Reported measurements

compound & method & Néel temperature [K] \\
\hline
CsMnBr3 (P63/mmc, CsNiCl3 type) & experiment & 8.3 \\
CsCoCl3(H2O)2 & experiment & 3.4 \\
TmAu2 (I4/mmm, MoSi2 type) & experiment & 3.2 \\
Mn3Zn0.96N (approximate, first-order transition) & experiment & 185 \\
EuTiO3 (cubic perovskite, G-type) & experiment & 5.3 \\
MnSO4 (orthorhombic) & experiment & 11.5 \\
UPdIn (P-62m, ZrNiAl type, incommensurate order; second magnetic transition at 8.5 K) & experiment & 21 \\
V2O3 (R-3c, trigonal, coincides with metal-semiconductor transition) & experiment & 150 \\